{"formula": "Be3Al2Si6O18 (at 589 nm, beryl, emerald, Cr-coloured)", "source": "measured", "birefringence": 0.006}